Experimental results

Fe2TiAl (Fm-3m, L2_1) by measurement -> unit cell a = 5.879 Å
Ti0.911Mn0.089 (Im-3m, bcc (βTi)) by measurement -> unit cell a = 3.232 Å
Y3Co3Ni10B2 (P6/mmm, 298 K) by measurement -> unit cell a = 4.96 Å, c = 10.893 Å
Ca5Mg4(VO4)6 (Ia-3d, powder, garnet) by measurement -> unit cell a = 12.429 Å
ThB4 (P4/mbm, ThB4 type) by measurement -> unit cell a = 7.256 Å, c = 4.113 Å
Sr(Cr0.5U0.5)O3 (Fm-3m, (NH4)3FeF6 type) by measurement -> unit cell a = 8.09 Å
AlSiTe3 (hexagonal) by measurement -> unit cell a = 6.834 Å, c = 6.995 Å
TbCo3H1.57 (R-3m, powder, PuNi3 type) by measurement -> unit cell a = 5.004 Å, c = 26.94 Å
K2Hg3S4 (orthorhombic) by measurement -> unit cell a = 10.561 Å, b = 6.534 Å, c = 13.706 Å
Sr2BiPbFeO6 (Fmmm subcell) by measurement -> unit cell a = 5.425 Å, b = 5.49 Å, c = 23.22 Å
Na2Ca2Al6Si9O30(H2O)8 (mesolite, orthorhombic) by measurement -> unit cell a = 18.43 Å, b = 56.45 Å, c = 6.55 Å
Al2Si4N6O2 (β) by measurement -> unit cell c = 2.963 Å
Fe3Zn10 (I-43m, powder, gamma) by measurement -> unit cell a = 9.015 Å
MnAl (ε, hcp, near-stoichiometric composition) by measurement -> unit cell a = 2.705 Å, c = 4.364 Å
Bi2Te3 (R-3m, trigonal) by measurement -> unit cell a = 4.376 Å, c = 30.39 Å
LuFeB4 (YCrB4 type, 298 K) by measurement -> unit cell b = 11.316 Å